Values from experiment

Measurements on (ZrO2)0.88(Y2O3)0.12 (Fm-3m, fluorite, Hill average from single-crystal constants, 298 K) yield a shear modulus of 83.7 GPa.
By experiment, one obtains for Fe2O3 (polycrystal, trigonal, 293 K) a shear modulus of 93 GPa.
Measurements on ZnO (polycrystal, density 5700 kg/m3, read from graph, 298 K) yield a shear modulus of 45.6 GPa.
Measurements on Mo (polycrystal, arc-cast) yield a shear modulus of 120 GPa.
Measurements on K2Si4O9 (amorphous) yield a shear modulus of 19.35 GPa.
By experiment, one obtains for CaO (273 K) a shear modulus of 74 GPa.
Measurements on Ni (Fm-3m, fcc) yield a shear modulus of 73.6 GPa.
By experiment, one obtains for Au (298 K) a shear modulus of 27.16 GPa.
By experiment, one obtains for Fe2SiO4 (Pnma, fayalite (olivine), isotropic average from recommended single-crystal moduli, 298 K) a shear modulus of 50.7 GPa.
Measurements on Pb (polycrystal, rolled) yield a shear modulus of 5.4 GPa.
By experiment, one obtains for Mg1.8Fe0.2SiO4 (Fd-3m, ringwoodite, hydrous with about 1 wt% H2O, aggregate from single-crystal elastic data, 298 K) a shear modulus of 103 GPa.
Measurements on Fe yield a shear modulus of 82.7 GPa.
By experiment, one obtains for CaF2 (polycrystal, Hill average computed from single-crystal elastic constants, 693 K) a shear modulus of 37.8 GPa.
By experiment, one obtains for Zn (polycrystal, rolled) a shear modulus of 31.4 GPa.
By experiment, one obtains for SnS a shear modulus of 14.5 GPa.
Measurements on Cd (polycrystal) yield a shear modulus of 21.575 GPa.